Researchers measured Nd1.8Y1.2Fe5O12 (garnet, rises 0.46% per tesla, 77 K) and found that its saturation magnetisation is 0.3207 T.

Researchers measured La2Co14B (4.2 K) and found that its saturation magnetisation is 1.1 T.

Researchers measured Ni0.98Co0.02Fe2O4 (298 K) and found that its saturation magnetisation is 0.33 T.

When Fe0.887Si0.113 (6 wt% Si) is measured, the saturation magnetisation is 1.85 T.

Researchers measured Y2Fe17N3 (P63/mmc, Th2Ni17 type) and found that its saturation magnetisation is 1.46 T.

Researchers measured Fe3Al (ordered superlattice) and found that its saturation magnetisation is 1.4 T.

When Co (P63/mmc, hcp) is measured, the saturation magnetisation is 1.81 T.

Researchers measured Fe40Ni40B20 (amorphous, 298 K) and found that its saturation magnetisation is 1.03 T.

Researchers measured Fe0.512Ni0.488 (fcc, approximate composition of maximum) and found that its saturation magnetisation is 1.6 T.

When YCo5 (P6/mmm, CaCu5 type, 4.2 K) is measured, the saturation magnetisation is 1.16 T.

When CoPt3 (film, epitaxial MBE film, only partially chemically ordered, 298 K) is measured, the saturation magnetisation is 0.457 T.

When Sm0.95Yb2.05Ga1Fe4O12 (Ia-3d, film, garnet, 3.2 um thick film) is measured, the saturation magnetisation is 0.032 T.

When Ni0.8Au0.2 (film, fcc, 1150 Å thick film, 298 K) is measured, the saturation magnetisation is 0.225 T.

When Fe (Im-3m, bcc, spontaneous, 300 K) is measured, the saturation magnetisation is 2.15 T.

When Ni0.49Fe0.51 (approximate composition, typical value) is measured, the saturation magnetisation is 1.6 T.

Researchers measured Nd2Fe17N2.6 (nitrogen content approximate, 298 K) and found that its saturation magnetisation is 1.69 T.

Researchers measured Co0.15Fe0.85 (film, magnetron sputtered) and found that its saturation magnetisation is 2.13 T.

Researchers measured Y3Fe5O12 (garnet, 0 K) and found that its saturation magnetisation is 0.24 T.

Researchers measured Co0.8Cr0.2 (P63/mmc, film, hcp, 220 nm film on Si, 298 K) and found that its saturation magnetisation is 0.276 T.

When Fe0.65Co0.35 (maximum of Fe-Co system, Co content approximate) is measured, the saturation magnetisation is 2.4 T.

Researchers measured Fe4N (film, 58 nm epitaxial film on MgO(100), 298 K) and found that its saturation magnetisation is 1.327 T.

Researchers measured Eu2ErFe4.3Ga0.7O12 (film, garnet, on gadolinium gallium garnet substrate) and found that its saturation magnetisation is 0.0173 T.

Researchers measured Ni (along [111], 298 K) and found that its saturation magnetisation is 0.63 T.

When Mn2Sn (at liquid air temperature) is measured, the saturation magnetisation is 0.59 T.